Experiment gives KCl (internal standard for powder diffraction) a unit cell of a = 6.293 Å.
Experiment gives KBF4 (orthorhombic) a unit cell of a = 7.032 Å, b = 8.674 Å, c = 5.496 Å.
Experiments find that Na3Ca4Al11Si85O192(H2O)60 (mutinaite) has a unit cell of a = 20.22 Å, b = 20.05 Å, c = 13.49 Å.
Experiments find that Fe(NH3)6(SO3F)2 (Fm-3m, K2PtCl6 type (J1_1)) has a unit cell of a = 11.56 Å.
Experiment gives Ca5(AsO4)3Cl (P63/m, turneaureite) a unit cell of a = 9.81 Å, c = 6.868 Å.
Experiments find that AlZr3N (filled Re3B type) has a unit cell of a = 3.369 Å, b = 11.498 Å, c = 8.982 Å.
Experiment gives Pd4Sb3 (ungavaite) a unit cell of a = 7.739 Å, c = 24.145 Å.
Experiment gives KSbMo2O8 a unit cell of a = 5.015 Å, b = 7.422 Å, c = 10.304 Å.
Experiment gives GdCl3 (P63/m, Y(OH)3 type) a unit cell of a = 7.36 Å, c = 4.11 Å.
Experiment gives Ho3Ni11Ge4 (P63/mmc, Sc3Ni11Si4 type) a unit cell of a = 8.292 Å, c = 8.682 Å.
Experiment gives Mn (α, cubic, 293 K) a unit cell of a = 8.912 Å.
Experiment gives ZnCr2O4 (Fd-3m, H1_1 (spinel type)) a unit cell of a = 8.33 Å.
Experiments find that Ca4B4(BO4)(SiO4)3(OH)3(H2O) (bakerite) has a unit cell of a = 4.83 Å, b = 7.6 Å, c = 9.6 Å.
Experiment gives ScBO3 (R-3c, G0_1 type) a unit cell of a = 4.76 Å, c = 15.3 Å.
Experiment gives Ti1.05Se (48.7 at.% Se) a unit cell of a = 6.222 Å, b = 3.494 Å, c = 6.462 Å.
Experiments find that La8NiGe5 (La8NiGe5 type) has a unit cell of a = 15.586 Å, b = 18.384 Å, c = 11.351 Å.